Values from experiment

Y3Fe5O12 (Ia-3d, garnet, octahedral site, for Fe, 298 K) by measurement -> hyperfine field 47.4 T
Fe0.89S (pyrrhotite, octahedral Fe2+, 41% component, for Fe, 285 K) by measurement -> hyperfine field 30.2 T
FeO(OH) (akaganéite, first of three sextets, for Fe, 4.2 K) by measurement -> hyperfine field 48.9 T
Pr2Fe17 (R-3m, Th2Zn17 type, 18h site, first of two inequivalent sextets, for Fe, 225 K) by measurement -> hyperfine field 19.9 T
FeS (troilite, octahedral Fe2+, for Fe, 298 K) by measurement -> hyperfine field 31 T
Fe2.15Mg0.78O4 (powder, maghemite, tetrahedral A site, for Fe, 20 K) by measurement -> hyperfine field 50.9 T
Fe8O8(OH)6SO4 (powder, schwertmannite, maximum probability, one of two sextet distributions, for Fe, 4.2 K) by measurement -> hyperfine field 44.9 T
YCo11.8Fe0.2B6 (18h site, h2 subspectrum, for Fe, 4.2 K) by measurement -> hyperfine field 15.3 T